Values from experiment

Ge (for Pd) by measurement -> defect level above the valence band 0.19 eV
Si (Fd-3m, diamond, acceptor, for Al) by measurement -> defect level above the valence band 0.067 eV
Si (positive ion state (A+), donor level, for Au) by measurement -> defect level above the valence band 0.35 eV
GaN (acceptor, -/0 transition, Ga site, for Ca) by measurement -> defect level above the valence band 0.5 eV
Ge (dopant ionization energy, extrinsic photoconductor, for Be) by measurement -> defect level above the valence band 0.023 eV
GaN (film, acceptor, thermal activation energy, p-type, for Mg) by measurement -> defect level above the valence band 0.16 eV
NiO (film, acceptor, (-1/-2) transition, sputtered in pure Ar, for Ni vacancy, 303 to 393 K) by measurement -> defect level above the valence band 0.54 eV
GaAs (acceptor, Ga site, for Mn) by measurement -> defect level above the valence band 0.11 eV
InP (acceptor (-/0), substitutional on cation site, for Fe) by measurement -> defect level above the valence band 0.8 eV
InP (acceptor, for Cr) by measurement -> defect level above the valence band 0.96 eV
Si (acceptor, ground state, for Ga) by measurement -> defect level above the valence band 0.072 eV
Si (for Zn) by measurement -> defect level above the valence band 0.26 eV
Si (+/0 transition, 3 MeV proton irradiated, 300 K anneal, for divacancy) by measurement -> defect level above the valence band 0.182 eV
ZnS (acceptor, approximate, for A-center (Zn vacancy-donor pair)) by measurement -> defect level above the valence band 1 eV
Ge (acceptor, for Co) by measurement -> defect level above the valence band 0.4 eV
SiC (P63mc, 6H, acceptor, shallow Be centres, Be on Si site, for Be) by measurement -> defect level above the valence band 0.42 eV
Si (donor, after electron irradiation, p-type, for substitutional C-Si interstitial complex) by measurement -> defect level above the valence band 0.3 eV
Si (donor, hole trap in p-type, for Co) by measurement -> defect level above the valence band 0.23 eV
GaP (first acceptor, substitutional, for Ni) by measurement -> defect level above the valence band 0.51 eV
InP (acceptor, most probable value, for Fe) by measurement -> defect level above the valence band 0.73 eV
Si (acceptor, for Cd) by measurement -> defect level above the valence band 0.55 eV
KNbO3 (Fe2+/Fe3+ level, thermal ionization energy, for Fe) by measurement -> defect level above the valence band 2.3 eV
GaN (P63mc, wurtzite, acceptor, Ga site, for Be) by measurement -> defect level above the valence band 0.09 eV
Si (metastable defect, for interstitial C-substitutional C pair) by measurement -> defect level above the valence band 0.05 eV
Si (donor, for Au-Fe pair) by measurement -> defect level above the valence band 0.43 eV
Ge (donor level, for Au) by measurement -> defect level above the valence band 0.05 eV
InP (Zn-doped, after 1 MeV electron irradiation, for Frenkel pair) by measurement -> defect level above the valence band 0.37 eV
Si (double donor, interstitial Hf, doped in the melt, for Hf) by measurement -> defect level above the valence band 0.32 eV
Si (hole trap, for interstitial boron-substitutional boron pair (BiBs)) by measurement -> defect level above the valence band 0.3 eV
SiC (P63mc, 6H, acceptor, thermal activation energy from photoionization band analysis, for B) by measurement -> defect level above the valence band 0.394 eV
GaAs (acceptor (-/0), muonium at tetrahedral interstitial T site, for Mu) by measurement -> defect level above the valence band 0.54 eV
Si (deep hole trap in Cr-diffused material, for Cr) by measurement -> defect level above the valence band 0.27 eV